Experimental results

compound & method & activation energy of diffusion [kJ/mol] \\
\hline
Ca5(PO4)3F (fluorapatite, hydrothermal, 100 MPa H2O, for O, along c, 823 to 1473 K) & experiment & 205 \\
Nb (for Sn, 2123 to 2673 K) & experiment & 330.3 \\
Pb (for Pb) & experiment & 108.3 \\
Zr (β, for Fe, 1172 to 1886 K) & experiment & 104 \\
Ni (for S, 1078 to 1495 K) & experiment & 219 \\
SiO2 (β-tridymite, 18O tracer, in 0.21 at oxygen, for O, 1343 to 1553 K) & experiment & 195 \\
Ti (β, high dilution, for O) & experiment & 142.35 \\
Ni (Fm-3m, fcc, for Ni) & experiment & 287 \\